compound, source, bond length [Å]
"K2OsNCl5 (halogen trans to halogen, for Os-Cl)", measured, 2.4
"SiO2 (P3121, α-quartz, shorter of two Si-O bonds, for Si-O)", measured, 1.6
"RhAs2 (P21/c, arsenopyrite type, for As-As, 298 K)", measured, 2.5
"Na2SeO4 (Fddd, shortest Na-O distance, for Na-O)", measured, 2.3
"Li8SnO6 (R-3, octahedral Sn, for Sn-O)", measured, 2.1
"CrTe (P63/mmc, NiAs type, for Cr-Cr)", measured, 3.1
"ZrSe3 (P21/m, ZrSe3 type, within the chain (prism), for Zr-Se)", measured, 2.7
"C (P63/mmc, graphite, within layers, for C-C)", measured, 1.4
"LaFeO3 (perovskite, average over octahedron, for Fe-O)", measured, 2
"LiOH (P4/nmm, red PbO type, for Li-O)", measured, 2
"FePSe3 (R-3, for Fe-Se)", measured, 2.7
"Mg2As2O7 (C2/m, thortveitite type, shortest As-O, terminal O(2), for As-O)", measured, 1.7
Co(NH3)6Cl2 (for Co-N), measured, 2.1
"Ga2Sn2S5 (Sn1 site, shortest of three bonds, for Sn-S)", measured, 2.6
"Al2(CrO4)2(Cr2O7)(H2O)4 (α, average, non-bridging, for Cr-O)", measured, 1.6
"Hf3Ni2Si3 (Cmcm, orthorhombic, for Hf-Si)", measured, 2.7